| formula | magnetic order, measured |
|---|---|
| Ba2Zn2Fe12O22 (Y-type) | ferrimagnetic |
| DyNiSn (Pnma, TiNiSi type) | antiferromagnetic |
| TbB2C2 | antiferromagnetic |
| TlMnF4(H2O) (powder) | antiferromagnetic |
| GdI2 | ferromagnetic |
| MnCr2S4 (C2/m, monoclinic NiAs-defect high-pressure form, weak remanent moment seen at 1.65 K) | antiferromagnetic |
| SmRu4P12 (Im-3, filled skutterudite) | antiferromagnetic |
| NH4CrF3 | antiferromagnetic |
| Eu2Si5N8 | ferromagnetic |
| PuGe2 (I41/amd, ThSi2 type) | ferromagnetic |
| YbCuGe | antiferromagnetic |
| ErFeO3 (orthorhombic, canted) | antiferromagnetic |
| La0.5Sr0.5MnO3 | ferromagnetic |
| Tm (c-axis cone structure) | ferrimagnetic |
| Nd6Mn23 | ferrimagnetic |
| DyCoSn | antiferromagnetic |